Reported measurements

Fe2SiO4 (Pnma, olivine, first Fe site, two of six bonds, for Fe-O) | measured | bond length 2.122 Å
Al2SiO5 (P-1, kyanite, Si(I) site, fourfold coordinated, for Si-O) | measured | bond length 1.62 Å
CrSb2 (Pnnm, marcasite type, Sb pair, for Sb-Sb) | measured | bond length 2.85 Å
Ni21Sn2P6 (Fm-3m, C6Cr23 type, Ni1-P, shortest Ni-P distance, for Ni-P) | measured | bond length 2.1692 Å
GdOBr (to four Br in same layer, for Gd-Br) | measured | bond length 3.2 Å
CoSb2O6 (P42/mnm, trirutile, for Co-O) | measured | bond length 2.027 Å
Ca0.922Ba0.300Mn0.923In1.570(PO4)3 (alluaudite type, mean of 4, P1 site, for P-O) | measured | bond length 1.5389 Å
InTe (I4/mcm, TlSe type, eight-coordinate In, for In-Te) | measured | bond length 3.57 Å
(TaSe4)2I (I422, tetragonal, within Se2 pair, for Se-Se) | measured | bond length 2.401 Å
Ge (diamond, for Ge-Ge) | measured | bond length 2.44 Å
GeO2 (amorphous, glass, for Ge-O) | measured | bond length 1.733 Å
Al (for Al-Al) | measured | bond length 2.862 Å